Measured properties

| composition | pressure derivative of the bulk modulus, measured |
|---|---|
| Si | 4.7 |